Experimental results

## Ge (Fd-3m, cubic diamond (Ge-I), to beta-tin Ge-II, onset on loading, quasihydrostatic, approximate)
Lab-measured results
transition pressure: 10 GPa

## Mg1.8Fe0.2SiO4 (olivine, to spinel structure, onset of two-phase region, approximate, 1470 K)
Lab-measured results
transition pressure: 13 GPa

## PbO (P4/nmm, litharge, to orthorhombic distortion, 298 K)
Lab-measured results
transition pressure: 0.7 GPa

## S (to S-III, 300 K)
Lab-measured results
transition pressure: 38 GPa

## HI (insulator to molecular conductor)
Lab-measured results
transition pressure: 45 GPa

## Ti (P6/mmm, hP3, AlB2 type, to oC4-Ti, structure tentative, 298 K)
Lab-measured results
transition pressure: 116 GPa

## HfO2 (P21/c, monoclinic, to orthorhombic o1 (Pbca), approximate, 298 K)
Lab-measured results
transition pressure: 4 GPa

## Se (Se I, rh(3), to monoclinic mon(3) Se II)
Lab-measured results
transition pressure: 14 GPa

## Y (P63/mmc, hcp, to Sm-type, approximate, on compression, 298 K)
Lab-measured results
transition pressure: 10 GPa

## Yb (P63/mmc, hP2-Mg, to cF4-Cu type, 298 K)
Lab-measured results
transition pressure: 53 GPa

## Cs (I, to Cs II, 298 K)
Lab-measured results
transition pressure: 2.3 GPa

## CdGa2Se4 (defect chalcopyrite, to disordered rock salt, approximate)
Lab-measured results
transition pressure: 18 GPa

## B (α, to γ, equilibrium, 1420 K)
Lab-measured results
transition pressure: 11 GPa

## MgAl2O4 (spinel, decomposes to periclase + corundum, 1873 K)
Lab-measured results
transition pressure: 16 GPa

## BAsO4 (low-pressure to high-pressure form, 298 K)
Lab-measured results
transition pressure: 2.9 GPa

## CaS (Fm-3m, NaCl type, to CsCl type (coordination 6 to 8))
Lab-measured results
transition pressure: 40 GPa